Laboratory data

GaP (donor, optical ionization energy, from 1s-2p(+/-) transition plus fitted 2p(+/-) binding energy, for Te) | measured | defect level below the conduction band 96 meV
TiO2 (I41/amd, polycrystal, anatase, deep level, for O vacancy) | measured | defect level below the conduction band 2000 meV